Values from experiment

- Mo ((111) face): work function (measured) 4.15 eV
- Cs7O (approximate): work function (measured) 1.75 eV
- Eu2O3 (effective work function, 1700 K): work function (measured) 3.38 eV
- MoS2 (1T, approximate, nanosheet converted from 2H by n-butyllithium): work function (measured) 4.2 eV
- Mo ((112) face): work function (measured) 4.5 eV
- Ga (Cmce, A11): work function (measured) 4.16 eV
- Ag ((100) face): work function (measured) 4.65 eV
- TiC0.988: work function (measured) 3.35 eV